Pu₃S₄ has a 0.5 eV band gap. What is the band gap of PuCoGa₅? It has none, as it is a metal.